Experimental results

[measured] Ta0.803Mo0.197 (polycrystal, powder metallurgy wire, annealed at 2600 C): unit cell = a = 3.26 Å